Measured properties

## C60 (298 K)
Experimental results
standard entropy: 426 J/(mol K)

## Na3AlF6 (cryolite, 298 K)
Experimental results
standard entropy: 238.4 J/(mol K)

## CoI2 (298 K)
Experimental results
standard entropy: 158.2 J/(mol K)

## TiN (298 K)
Experimental results
standard entropy: 30.263 J/(mol K)

## Bi2S3 (orthorhombic, 298 K)
Experimental results
standard entropy: 200.4 J/(mol K)

## MnAs (298.15 K)
Experimental results
standard entropy: 77.1 J/(mol K)

## Na2MoO4 (298 K)
Experimental results
standard entropy: 159.4 J/(mol K)

## NaI (298 K)
Experimental results
standard entropy: 98.6 J/(mol K)

## Mn (β, 298 K)
Experimental results
standard entropy: 35 J/(mol K)

## V2O3 (trigonal)
Experimental results
standard entropy: 99 J/(mol K)

## MgS (cubic, 298 K)
Experimental results
standard entropy: 50.3 J/(mol K)

## RbBr (cubic, 298 K)
Experimental results
standard entropy: 110 J/(mol K)